Experimental results

- ZrSiO4 (zircon, 1273 K): thermal conductivity (measured) 3.3 W/(m K)
- ZrCoSb (polycrystal, half-Heusler, lattice part, 923 K): thermal conductivity (measured) 7.5 W/(m K)
- CuO (ceramic, bulk density 6.76 g/cm3, 366 K): thermal conductivity (measured) 15.6 W/(m K)
- Al2O3 (highest-purity specimen, 1200 K): thermal conductivity (measured) 7 W/(m K)